Reported measurements

By experiment, one obtains for PuGa6 (ξ, incongruent) a melting point of 315 °C.
Measurements on CaF2 yield a melting point of 1420 °C.
By experiment, one obtains for Ca3MgSi2O8 (merwinite, monoclinic) a melting point of 1575 °C.
By experiment, one obtains for CrAl7 a melting point of 790 °C.
Measurements on LiGaO2 (orthorhombic, congruent, approximate) yield a melting point of 1600 °C.
Measurements on Al6Si2O13 (mullite, congruent) yield a melting point of 1910 °C.
Measurements on PbTeO3 (congruent) yield a melting point of 565 °C.
Measurements on CoSn2 (incongruent) yield a melting point of 525 °C.
Measurements on GeBi2Te4 (reported as congruent) yield a melting point of 587 °C.
By experiment, one obtains for K3NbO4 a melting point of 950 °C.
By experiment, one obtains for NbF5 a melting point of 75 °C.
By experiment, one obtains for CaBi3 a melting point of 507 °C.
Measurements on Ag (commercial purity) yield a melting point of 960 °C.
Measurements on KB5O8 (I) yield a melting point of 780 °C.
Measurements on Pd2Al (congruent, approximate) yield a melting point of 1430 °C.
By experiment, one obtains for Mg2GeO4 a melting point of 1854 °C.
By experiment, one obtains for Na3VCl6 (incongruent, melts with decomposition) a melting point of 535 °C.
Measurements on ZrC (nonstoichiometric compound) yield a melting point of 3500 °C.
Measurements on NiTi (γ, congruent, at 44.9 wt% Ti) yield a melting point of 1310 °C.
Measurements on NH4I(NH3)3 yield a melting point of -8 °C.
By experiment, one obtains for Ta (approximate) a melting point of 3000 °C.
Measurements on TlSnSe2 (incongruent) yield a melting point of 447 °C.
Measurements on RbCrF4 (incongruent) yield a melting point of 978 °C.
By experiment, one obtains for CuBr a melting point of 500 °C.